Li3PO4 is an insulator whose bandgap is 8.0 eV. PbVO2(SeO3)F exhibits a bandgap of 2.69 eV. Bi2ZnOB2O6 is a wide-gap material. Its bandgap is around 3.03 eV. Take the bandgap of Ti4O7 to be about 0.25 eV.